Reported measurements

V (fit to ideal resistivity, 22 to 200 K, resistivity) | lab-measured | Debye temperature 320 K
Tb (α, calorimetric) | lab-measured | Debye temperature 158 K